{"formula": "TiC", "source": "measured", "Poisson's ratio": 0.19}
{"formula": "Bi6Cu2Se3.4Cl0.6O6 (polycrystal)", "source": "measured", "Poisson's ratio": 0.29}